Laboratory data

compound	unit cell (experimental)
CaAl2Si4O12(H2O)4 (laumontite, monoclinic setting with gamma = 112.0 deg)	a = 7.57 Å, b = 14.75 Å, c = 13.1 Å